As measured, Fe (Fm-3m, polycrystal, γ, Richardson value with fitted prefactor) is found to have a work function of 4.2 eV.
Au ((111) face) was studied experimentally, and its work function equals 5.33 eV.
W (bare, clean surface) was studied experimentally, and its work function equals 4.52 eV.
C (film, graphene, epitaxial graphene on SiC, before fluorination, n-doped by substrate) was studied experimentally, and its work function equals 4.45 eV.